Experimental results

When FePS3 (monolayer) is measured, the Néel temperature is 104 K.

When TbB4 (P4/mbm, upper transition TN1; second transition at 24 K) is measured, the Néel temperature is 44 K.